Measured properties

According to lab measurements, TiH1.607 (298.15 K) has a formation enthalpy of -27.3 kcal/mol.

According to lab measurements, HoAs (Fm-3m, NaCl structure) has a formation enthalpy of -72.3 kcal/mol.

According to lab measurements, Sb2O3 (298 K) has a formation enthalpy of -169.9 kcal/mol.

According to lab measurements, LaNi4Mn (298 K) has a formation enthalpy of -32 kcal/mol.

In the laboratory, AgCl (298 K) shows a formation enthalpy of -30.11 kcal/mol.

In the laboratory, CaFe2O4 (298 K) shows a formation enthalpy of -363.37 kcal/mol.

In the laboratory, NaH2F3 (298 K) shows a formation enthalpy of -295.2 kcal/mol.

In the laboratory, Al2O3(H2O)3 (298 K) shows a formation enthalpy of -613.7 kcal/mol.

In the laboratory, CuBr2 (298 K) shows a formation enthalpy of -33.4 kcal/mol.

In the laboratory, ThCl4(NH4Cl) (298 K) shows a formation enthalpy of -373.6 kcal/mol.

In the laboratory, Ga2O (298 K) shows a formation enthalpy of -84.3 kcal/mol.

According to lab measurements, BaSiF6 has a formation enthalpy of -677.42 kcal/mol.

In the laboratory, MgO (Fm-3m, NaCl type) shows a formation enthalpy of -145.8 kcal/mol.

In the laboratory, LiF (Fm-3m, rock-salt, 298 K) shows a formation enthalpy of -146.5 kcal/mol.

In the laboratory, Os2Si3 (298 K) shows a formation enthalpy of -49.5 kcal/mol.

In the laboratory, CuSO4 (chalcocyanite) shows a formation enthalpy of -184.2 kcal/mol.

According to lab measurements, Ti2O3 (corundum) has a formation enthalpy of -367 kcal/mol.

In the laboratory, CaF2 (298 K) shows a formation enthalpy of -293 kcal/mol.

According to lab measurements, ZnSO4(H2O) (298 K) has a formation enthalpy of -311.07 kcal/mol.

In the laboratory, InAs (298 K) shows a formation enthalpy of -14 kcal/mol.

In the laboratory, Pb2O(SO4) (lanarkite) shows a formation enthalpy of -280 kcal/mol.

In the laboratory, Sn (gray, 298 K) shows a formation enthalpy of -0.5 kcal/mol.

According to lab measurements, BaBr2(H2O) (298 K) has a formation enthalpy of -254.9 kcal/mol.

In the laboratory, ZnCO3 (298 K) shows a formation enthalpy of -195.5 kcal/mol.

In the laboratory, CoS1.33 (298 K) shows a formation enthalpy of -28.6 kcal/mol.

In the laboratory, NaH3P2O7(H2O) (298 K) shows a formation enthalpy of -670.6 kcal/mol.

In the laboratory, As2O3 (claudetite) shows a formation enthalpy of -157.2 kcal/mol.

According to lab measurements, In2Te3 (298 K) has a formation enthalpy of -45.8 kcal/mol.

In the laboratory, NbC (298 K) shows a formation enthalpy of -33 kcal/mol.

In the laboratory, K2Cr2O7 (291 K) shows a formation enthalpy of -488.5 kcal/mol.

In the laboratory, IrS2 (298 K) shows a formation enthalpy of -33 kcal/mol.

In the laboratory, Li2C2 (298 K) shows a formation enthalpy of -13 kcal/mol.